Values from experiment

Rb0.8K0.95Pt(CN)4(H2O)1.5 (monoclinic, for Pt-Pt) was studied experimentally, and its bond length equals 2.92 Å.

As measured, CaO (Fm-3m, NaCl type, for Ca-O, 298 K) is found to have a bond length of 2.4 Å.

TiO2 (P42/mnm, rutile, metal-metal distance along c axis, undistorted rutile, for Ti-Ti, along c) was studied experimentally, and its bond length equals 2.959 Å.

NbN (ε, for Nb-N) was studied experimentally, and its bond length equals 2.209 Å.

As measured, FeCr2O4 (chromite, mean over octahedral site, for Cr-O) is found to have a bond length of 1.99 Å.

OsO2 (P42/mnm, rutile, for Os-O) was studied experimentally, and its bond length equals 1.962 Å.

Sr2PdO3 (Immm, powder, shortest of several Pd-O distances, for Pd-O) was studied experimentally, and its bond length equals 1.99 Å.

Tl2Mo6Se6 (hexagonal chain compound, mean of shortest intracluster distances, spread 0.03 A, for Mo-Mo) was studied experimentally, and its bond length equals 2.69 Å.

Rh2O3 (R-3c, Al2O3 type (corundum), mean distance, six-coordinate metal, for Rh-O) was studied experimentally, and its bond length equals 2.03 Å.

As measured, Ta (bcc, for Ta-Ta) is found to have a bond length of 2.85 Å.

KMo5O15(OH)(H2O)2 (P63/m, shortest of distorted MoO6 octahedron, for Mo-O) was studied experimentally, and its bond length equals 1.7 Å.

Mg2SiO4 (Fd-3m, spinel (γ), average over polyhedra, for Mg-O, 298 K) was studied experimentally, and its bond length equals 2.07 Å.

As measured, Mg3Al2Si3O12 (mean Si-O distance in the silicate tetrahedra, for Si-O) is found to have a bond length of 1.635 Å.

As measured, Mg3TeO6 (R-3, shortest Mg-O distance, for Mg-O) is found to have a bond length of 2.029 Å.

As measured, V2O3 (corundum, V-V pair distance along hexagonal c, for V-V, along c) is found to have a bond length of 2.7 Å.

As measured, CuBr2 (short equatorial bonds of elongated CuBr6 octahedron, for Cu-Br) is found to have a bond length of 2.4 Å.